Experimental results

Q: What density has been measured for KCN (P213, cubic)?
A: 1.56 g/cm³.

Task: give the experimental result for MgUO2(SO4)2(H2O)11 (C2/c).
Answer: density 2.37 g/cm³